Values from experiment

[measured] (PbMg0.3333Nb0.6667O3)0.71(PbTiO3)0.29 (poled, small signal): piezoelectric coefficient d31 = -699 pC/N